The energy gap of platinum diantimonide is 0.1 eV.

Another example is antimony sulfoiodide (SbSI), with an energy gap of 1.84 eV.